Reported measurements

Mg2SiO4 (Pnma, forsterite, Cr4+-doped laser crystal) by measurement -> density 3.2 g/cm³
SnO2 (P42/mnm, cassiterite, mineral, specific gravity) by measurement -> density 7 g/cm³
Sb (initial density of shock samples) by measurement -> density 6.7 g/cm³
Sn2P2Se6 (monoclinic) by measurement -> density 5.1 g/cm³
La0.8Ca0.2Cr0.78Co0.1Cu0.12O3 (powder, orthorhombic perovskite, X-ray density) by measurement -> density 6.4 g/cm³
CaZn(CO3)2 (R-3, minrecordite (dolomite type)) by measurement -> density 3.5 g/cm³
NiSO4(H2O)7 (morenosite) by measurement -> density 1.9 g/cm³
NH4N5 (solid) by measurement -> density 1.5 g/cm³
Ta0.5Hf0.5C (Fm-3m, rock salt) by measurement -> density 14 g/cm³
SrCl2(H2O)6 (290 K) by measurement -> density 1.9 g/cm³
KCa(NH2)3 (P21/c) by measurement -> density 1.7 g/cm³
PtAs2 (Pa-3, sperrylite, natural crystal) by measurement -> density 11 g/cm³
Lu (P63/mmc, hcp, 298 K) by measurement -> density 9.8 g/cm³
Ca2CuO3 (Immm, directly measured density) by measurement -> density 4.3 g/cm³
K2Ca2Mg(SO4)4(H2O)2 (polyhalite, specific gravity) by measurement -> density 2.8 g/cm³
As40S57Se3 (amorphous) by measurement -> density 3.3 g/cm³